Forbidden gap
- ThNiAsN: 0 eV
- U3Ni3Sb4: 0.27 eV
- ThNi5: 0 eV
- NiTi: 0 eV
- CeNi2: 0 eV
- Ni0.5Zn0.5Fe2O4: 2.02 eV
- Nb4NiSi: 0 eV
- TaNi2Al: 0 eV
- Ni5Zr: 0 eV
- Pt0.5Ni0.5: 0 eV